compound, source, defect level above the valence band [meV]
"SiC (F-43m, 3C, acceptor, shallowest reported, for Al, 300 K)", measured, 270
"GaAs (acceptor, on Ga site, for Mg)", measured, 28